Laboratory data

composition & method & Curie temperature [K] \\
\hline
Fe60Pt20Si12B8 (amorphous) & experiment & 782 \\
Dy (helix to planar ferromagnet transition) & experiment & 87 \\
Sr2MnReO6 (Fm-3m) & experiment & 120 \\
Fe70Co10B20 (amorphous) & experiment & 721 \\
YFe0.7Mn0.15Al0.15O3 (weak ferromagnet (canted antiferromagnet)) & experiment & 440 \\
Cr5S6 (trigonal NiAs-Cd(OH)2 superstructure, ferrimagnetic between 158 K and 305 K) & experiment & 305 \\
Cr3Te4 & experiment & 329 \\
EuFe1.8Ni0.2As2 (Eu sublattice, Fe nonmagnetic) & experiment & 20 \\
Gd2Fe16Co (R-3m, powder, Th2Zn17 type) & experiment & 573 \\
MnCo0.96Zr0.04Ge (P63/mmc, hexagonal Ni2In-type, on heating, 100 Oe) & experiment & 262 \\
La0.7Ca0.15Sr0.15MnO3 (R-3c, polycrystal, rhombohedral perovskite, in 0.05 T) & experiment & 336.5 \\
Eu2Ba6Cu4Ga4Si38 (type-I clathrate) & experiment & 4 \\